Laboratory data

Researchers measured Tl2(Ba0.75Sr0.25)2Ca2Cu3O9.78 (I4/mmm, powder, Cu1-O1 in-plane, Tl site about 10% deficient, for Cu-O) and found that its bond length is 1.9231 Å. When N2H6SO4 (for N-N) is measured, the bond length is 1.4 Å.